Experimental results

[measured] PbI2: cohesive energy = 1.97 eV per atom
[measured] Zr (heat of sublimation): cohesive energy = 6.14 eV per atom
[measured] Pd (enthalpy of atomization): cohesive energy = 3.9 eV per atom
[measured] Ga (sublimation energy): cohesive energy = 2.78 eV per atom